Values from experiment

MgAlBO4 (at 589 nm, sinhalite, mean of highest and lowest indices) by measurement -> refractive index 1.686
SrS2O6(H2O)4 (at 589 nm, along c) by measurement -> refractive index 1.525
GaP by measurement -> refractive index 3.1
Be3Al2Si6O18 (at 589 nm, beryl, greenish crystal, in the basal plane) by measurement -> refractive index 1.5764
SrSO4 (at 589 nm, celestine, middle principal value, 293 K) by measurement -> refractive index 1.6237
BaB2O4 (at 500 nm, β, along c, 298 K) by measurement -> refractive index 1.5555
MgSiO3 (at 589 nm, enstatite, colourless natural crystal, least principal value) by measurement -> refractive index 1.658
SiC (at 501.7 nm, hexagonal, along c, 298 K) by measurement -> refractive index 2.7337
BeO (at 589 nm, single value) by measurement -> refractive index 1.73
Ge (at 10270 nm, 204 K) by measurement -> refractive index 3.9674
Pb(PO3)2 (amorphous, at 546.1 nm) by measurement -> refractive index 1.772
FeSO4(H2O)5 (at 589 nm, siderotil, single value) by measurement -> refractive index 1.5
Pb(Zn0.3333Nb0.6667)0.88Ti0.12O3 (tetragonal 4mm, in the basal plane) by measurement -> refractive index 2.46
HIO3 (at 580 nm, α, least principal value, 293 K) by measurement -> refractive index 1.8436
K2PtCl6 (at 589 nm, cubic, approximate value) by measurement -> refractive index 1.825
SiC (at 488 nm) by measurement -> refractive index 2.698
Nd(BO2)3 (at 589 nm, least principal value) by measurement -> refractive index 1.725
MgF2 (film, at 1500 nm, indicative, varies with preparation) by measurement -> refractive index 1.348
KMgF3 (at 632.8 nm) by measurement -> refractive index 1.404
Mo (at 4592 nm) by measurement -> refractive index 2.92
SiO2 (at 589 nm, high-temperature cristobalite (cubic), high-temperature form) by measurement -> refractive index 1.466
CaF2 (at 643.85 nm, 293 K) by measurement -> refractive index 1.4327
KFeSi3O8 (at 589 nm, iron-sanidine, middle principal value) by measurement -> refractive index 1.595
CdTe (polycrystal, approximate, over main infrared transmission range) by measurement -> refractive index 2.67